Reported measurements

| compound | density [g/cm³], lab-measured |
|---|---|
| Al2O3 (ceramic, 99.9% Al2O3, translucent) | 3.99 |
| Cr (printed as specific gravity) | 7.2 |
| FeAl(PO4)(OH)2(H2O) (childrenite, orthorhombic, calculated from cell) | 3.186 |
| Mg4.95Fe0.05(SiO4)2F1.3(OH)0.7 (P21/c, chondrodite, from X-ray cell) | 3.158 |
| CaMgSi2O6 (C2/c, diopside) | 3.27 |
| Mn3Si (α) | 6.71 |
| Fe3(AsO4)2(H2O)8 (P-1, symplesite, calculated from X-ray cell) | 3.01 |
| Tm (hcp, 298 K) | 9.332 |
| KCl0.402Br0.598 (cubic, 298 K) | 2.473 |
| ThTl3 (Pm-3m, powder, L12, 298 K) | 13.11 |
| BeO (Na-doped phosphor) | 3 |
| (Na2O)0.25(B2O3)0.75 (amorphous, annealed glass, batch composition) | 2.266 |
| Ce(SO4)2(H2O)4 (Pnma, orthorhombic Pnma, second modification, X-ray density, yellow form) | 2.952 |
| Na2UO4 (Fmmm, orthorhombic) | 5.51 |
| TlBr3(H2O)4 (orthorhombic) | 3.65 |
| MnCO3 (R-3c, rhodochrosite, 299 K) | 3.6992 |